Measured properties

| formula | bulk modulus [GPa], measured |
|---|---|
| YBa2Cu3O6.4 (powder) | 112 |
| Ta4AlC3 | 261 |
| W (293 K) | 311 |
| C60 (Fm-3m, fcc, 298 K) | 10.8 |
| V2AlC | 201 |
| Na (isothermal, 298 K) | 6.2 |
| LuFe2O4 (Pm, powder, M2 monoclinic high-pressure form, high-pressure phase, B0' fixed at 4, 473 K) | 153 |
| Mn3Al2Si3O12 (Ia-3d, spessartine) | 174.2 |
| Mo (cubic, 298 K) | 259.77 |
| Be (hexagonal) | 127 |
| Cd (298 K) | 49.8 |
| Zn (polycrystal, 298 K) | 66 |
| Ta (298 K) | 209 |
| Mg0.6Fe0.4O (powder, magnesiowustite, isothermal) | 157 |
| AgInS2 (I-42d, chalcopyrite) | 54.1 |
| InSb (F-43m, zincblende) | 43.27 |
| Fe0.853Si0.147 (α (bcc)) | 174 |
| ZnMn2O4 | 197 |
| HgSe | 50 |
| NaCl (halite, isothermal) | 23.2 |
| AgReO4 | 31 |
| Au | 185 |
| Mg | 35.5 |
| Pu | 53.5 |
| Si44.5I9.5 (Murnaghan fit) | 95 |
| NaNO3 (nitratine, isothermal) | 25.8 |
| Ti (293 K) | 104 |
| Ba8Ga16Ge30 (298 K) | 62 |
| GaN (Fm-3m, NaCl type, high-pressure phase, equation-of-state fit) | 208 |
| MgO (Fm-3m, rock salt, adiabatic, from single-crystal constants, 300 K) | 162.8 |
| Si (Fd-3m, polycrystal, Si136 clathrate, third-order Birch-Murnaghan fit, 298 K) | 90 |
| YbSe (Fm-3m) | 61 |